| composition | breakdown field [MV/cm], lab-measured |
|---|---|
| Si3N4 (amorphous, film, film with permittivity 6.7) | 8.7 |